Reported measurements

In the laboratory, YBa2Cu2.94Fe0.06O6.2 (k=[1/2,1/2,1/2]) shows a Néel temperature of 435 K. According to lab measurements, FeS (approximate) has a Néel temperature of 595 K. In the laboratory, RbMg0.35Mn0.65Cl3 shows a Néel temperature of 55 K. In the laboratory, TbAlGa (P6/mmm, AlB2 type, upper of two listed transitions) shows a Néel temperature of 47 K. In the laboratory, CePd2Ge2 shows a Néel temperature of 5.1 K. In the laboratory, Sr2IrO4 (I41/acd, polycrystal, canted antiferromagnetic ordering, approximate) shows a Néel temperature of 240 K. In the laboratory, PuF3 (approximate, Pu-242 isotope) shows a Néel temperature of 9 K. According to lab measurements, Dy0.15Ca0.85MnO3 has a Néel temperature of 112 K. In the laboratory, ErAs (Fm-3m, NaCl type) shows a Néel temperature of 3.5 K. According to lab measurements, Mn3Ge2 (weakly ferromagnetic below 160 K) has a Néel temperature of 290 K. According to lab measurements, Bi0.6Sr0.4FeO3 (nanocrystalline, crystallites 13-26 nm) has a Néel temperature of 604 K. In the laboratory, Pr2B5 (monoclinic) shows a Néel temperature of 15 K. According to lab measurements, Ho (hexagonal) has a Néel temperature of 130 K. In the laboratory, MnGeO3 (Pbca, orthorhombic pyroxene) shows a Néel temperature of 11 K. According to lab measurements, NdMg3 has a Néel temperature of 6 K. According to lab measurements, GeCo2O4 (spinel) has a Néel temperature of 21 K. In the laboratory, TbCrO3 (ordering of Tb3+ moments only) shows a Néel temperature of 3 K. In the laboratory, Pt0.733Fe0.267 (approximate, (1/2 1/2 0) ordering) shows a Néel temperature of 165 K. In the laboratory, La2CuO4 (orthorhombic, onset, vacuum annealed 250 C, oxygen-deficient) shows a Néel temperature of 200 K. According to lab measurements, ErFe2Si2 has a Néel temperature of 2.9 K. According to lab measurements, ErVO3 (distorted perovskite, V sublattice, onset of weak ferromagnetism) has a Néel temperature of 109 K. According to lab measurements, CoS has a Néel temperature of 358 K. According to lab measurements, MnB2 has a Néel temperature of 760 K. According to lab measurements, Er (sine-wave order) has a Néel temperature of 85 K.